formula	breakdown field (measured) [MV/cm]
NaCl (average of several sources, depends on thickness and test geometry, 298 K)	1.6